Measured properties

| compound | thermal conductivity [W/(m K)], measured |
|---|---|
| Ti (P63/mmc, α, hexagonal close-packed, 298 K) | 22.064 |
| NbC (ceramic, pressed and sintered, 1200 K) | 44 |
| Sn (298 K) | 64.9 |
| Sr (293 K) | 30.7 |
| Ba8Al15Si31 (type I clathrate, lattice part, 298 K) | 1.2 |
| NH4Al(SO4)2(H2O)12 (solid) | 0.55 |
| U4O9 (ceramic, sintered, 7.5% porosity, 100 K) | 1.09 |
| GdB6 (404 K) | 21 |
| SiO2 (quartz, in the basal plane, 373 K) | 5 |
| Al2O3 (ceramic, 99.5% purity) | 34 |
| YVO4 (I41/amd, undoped, approximate literature average, along c) | 9.5 |
| TiO2 (ceramic, 2% porosity, 1200 K) | 3.28 |